Another example is SrTi(PO₄)₂, with a gap of 3.6 eV. Eg(Ti0.95Zr0.05O2) = 2.81 eV.